Measured properties

Researchers measured Pt (100 K) and found that its thermal conductivity is 0.75 W/(cm K).
Researchers measured Au (293 K) and found that its thermal conductivity is 3 W/(cm K).
When GaSb (ceramic, lattice part, hot pressed, 300 K) is measured, the thermal conductivity is 0.12 W/(cm K).
Researchers measured Al2O3 (ceramic, density 3.8 g/cm3, not fully dense, 298 K) and found that its thermal conductivity is 0.3 W/(cm K).
Researchers measured InSb (solid during melt growth) and found that its thermal conductivity is 0.047 W/(cm K).
Researchers measured Y3Al5O12 (Nd-doped, 1.4e20 Nd per cm3, 76 K) and found that its thermal conductivity is 0.79 W/(cm K).
Researchers measured Cr (400 K) and found that its thermal conductivity is 0.87 W/(cm K).
Researchers measured Bi2Te2.55Se0.45 (n-type, doped with J (iodine) or Te, 300 K) and found that its thermal conductivity is 0.015 W/(cm K).
Researchers measured C (graphite, pyrolytic, recommended value, in the basal plane, 1000 K) and found that its thermal conductivity is 5.3 W/(cm K).
Researchers measured Cu (purity at least 99.9%, 8 K) and found that its thermal conductivity is 189 W/(cm K).
Researchers measured SiC (4H, 300 K) and found that its thermal conductivity is 3.6 W/(cm K).
When W (1000 K) is measured, the thermal conductivity is 1.2 W/(cm K).
When Pt (500 K) is measured, the thermal conductivity is 0.73 W/(cm K).
Researchers measured LiTaO3 (300 K) and found that its thermal conductivity is 0.05 W/(cm K).
When Zr (hcp, 298 K) is measured, the thermal conductivity is 0.22 W/(cm K).
Researchers measured Te (194 K) and found that its thermal conductivity is 0.021 W/(cm K).
When Ni (very pure, 99.94%, 293 K) is measured, the thermal conductivity is 0.92 W/(cm K).
When Cu (purity at least 99.9%, 10 K) is measured, the thermal conductivity is 196 W/(cm K).
Researchers measured Lu (provisional value, in the basal plane, 298.2 K) and found that its thermal conductivity is 0.14 W/(cm K).
Researchers measured Al (194 K) and found that its thermal conductivity is 2.4 W/(cm K).
When Yb (β, 298 K) is measured, the thermal conductivity is 0.39 W/(cm K).
Researchers measured Al (99.996+% pure, 600 K) and found that its thermal conductivity is 2.3 W/(cm K).
When Dy (along b, 298 K) is measured, the thermal conductivity is 0.1 W/(cm K).
Researchers measured NaCl (87.9 K) and found that its thermal conductivity is 0.19 W/(cm K).